{"formula": "Ca6Al2(OH)12(CO3)3(H2O)26 (carbonate ettringite, X-ray density)", "source": "experimental", "density [g/cm³]": 1.8}
{"formula": "Bi (rhombohedral, 298 K)", "source": "experimental", "density [g/cm³]": 9.8}
{"formula": "Cu2MnGeS4 (orthorhombic)", "source": "experimental", "density [g/cm³]": 4.1}
{"formula": "O2 (α)", "source": "experimental", "density [g/cm³]": 1.5}
{"formula": "CaSnSiO5 (malayite)", "source": "experimental", "density [g/cm³]": 4.3}
{"formula": "Mo3B2 (tetragonal, theoretical density)", "source": "experimental", "density [g/cm³]": 9.1}
{"formula": "K4Sn3Se8 (orthorhombic, directly measured density)", "source": "experimental", "density [g/cm³]": 4.1}
{"formula": "SiO2 (quartz, amethyst, given as specific gravity)", "source": "experimental", "density [g/cm³]": 2.6}
{"formula": "ZnS (F-43m, sphalerite, specific gravity of natural gem)", "source": "experimental", "density [g/cm³]": 4}
{"formula": "Eu5In2Sb6 (theoretical density from unit cell)", "source": "experimental", "density [g/cm³]": 6.8}
{"formula": "SiC (β)", "source": "experimental", "density [g/cm³]": 3.2}
{"formula": "Al2O3 (R-3c, ceramic, α, Lucalox dense alumina)", "source": "experimental", "density [g/cm³]": 4}
{"formula": "Gd0.99Nd0.01VO4 (I41/amd, zircon, Nd-doped, nominally 1 at%)", "source": "experimental", "density [g/cm³]": 5.5}
{"formula": "LiF (298 K)", "source": "experimental", "density [g/cm³]": 2.6}
{"formula": "As (trigonal, 298 K)", "source": "experimental", "density [g/cm³]": 5.7}
{"formula": "LiAlSi2O6 (spodumene)", "source": "experimental", "density [g/cm³]": 3.2}
{"formula": "Li3AlH6", "source": "experimental", "density [g/cm³]": 1}
{"formula": "MnO2", "source": "experimental", "density [g/cm³]": 5.2}
{"formula": "B2O3 (B2O3-II)", "source": "experimental", "density [g/cm³]": 3.1}
{"formula": "Mg2SiO4 (Pnma, forsterite, lightly Cr4+-doped)", "source": "experimental", "density [g/cm³]": 3.2}
{"formula": "InCl2 (298 K)", "source": "experimental", "density [g/cm³]": 3.7}
{"formula": "Cs2SO4 (orthorhombic, 273 K)", "source": "experimental", "density [g/cm³]": 4.3}
{"formula": "PbSnS2 (Pnma, teallite, from X-ray cell)", "source": "experimental", "density [g/cm³]": 6.5}
{"formula": "MnTiTa2O8 (C2/c, titanowodginite, natural mineral)", "source": "experimental", "density [g/cm³]": 6.9}
{"formula": "Te (hexagonal-rhombohedral)", "source": "experimental", "density [g/cm³]": 6.2}
{"formula": "HfSi2 (Cmcm)", "source": "experimental", "density [g/cm³]": 8}
{"formula": "Fe2O3 (hematite, approximate, 298 K)", "source": "experimental", "density [g/cm³]": 5.2}
{"formula": "Li2SiF6(H2O)2 (monoclinic, 285 K)", "source": "experimental", "density [g/cm³]": 2.3}
{"formula": "RuS2 (laurite)", "source": "experimental", "density [g/cm³]": 6.2}
{"formula": "CdYb4Se7 (C2/m, monoclinic)", "source": "experimental", "density [g/cm³]": 7.2}
{"formula": "Er2PbSe4 (orthorhombic, calculated from X-ray cell)", "source": "experimental", "density [g/cm³]": 7.5}
{"formula": "Pr2O2S (293 K)", "source": "experimental", "density [g/cm³]": 6.2}